Laboratory data

Task: give the experimental result for Cd3(SO4)3(H2O)8 (C2/c, 298 K).
Answer: standard entropy 689.2 J/(mol K)

Q: What standard entropy has been measured for Na2SO3(H2O)7 (monoclinic, 298 K)?
A: 450 J/(mol K).

Task: give the experimental result for K2CO3 (monoclinic).
Answer: standard entropy 156 J/(mol K)

Task: give the experimental result for H3PO4 (monoclinic, 298 K).
Answer: standard entropy 110.5 J/(mol K)

Task: give the experimental result for Na2O2 (hexagonal, 298 K).
Answer: standard entropy 95 J/(mol K)

Q: What standard entropy has been measured for As2Se3 (rhomb, 298 K)?
A: 194.6 J/(mol K).

Q: What standard entropy has been measured for FeO (298 K)?
A: 58.82 J/(mol K).

Q: What standard entropy has been measured for Fe2O3 (gamma, 298 K)?
A: 91.8 J/(mol K).

Q: What standard entropy has been measured for B (R-3m, β-rhombohedral, 298 K)?
A: 5.87 J/(mol K).

Task: give the experimental result for NaBr(H2O)2.
Answer: standard entropy 179.1 J/(mol K)

Q: What standard entropy has been measured for SiO2 (α, 298.15 K)?
A: 41.46 J/(mol K).

Q: What standard entropy has been measured for Mo3Si (298 K)?
A: 106.3 J/(mol K).

Task: give the experimental result for TlBr (298.15 K).
Answer: standard entropy 119.7 J/(mol K)

Q: What standard entropy has been measured for Mg3N2 (Ia-3, 298 K)?
A: 87.9 J/(mol K).

Task: give the experimental result for Mn2O3 (cubic).
Answer: standard entropy 110.5 J/(mol K)

Task: give the experimental result for MnCl2(H2O)4 (P21/c, 298 K).
Answer: standard entropy 303 J/(mol K)